For Ba₄Ga₄SnSe₁₂, the band gap is about 2.16 eV. How wide is the band gap in Hg₂GeSe₄? It's 1.17 eV.